Experimental results

La1.75Ba1.25Cu2O5.965 (powder, Sr3Ti2O7-derived, tetragonal) | experimental | unit cell a = 3.869 Å, c = 20.813 Å
NbOCl2 (NbOCl2 type) | experimental | unit cell a = 12.79 Å, b = 3.933 Å, c = 6.704 Å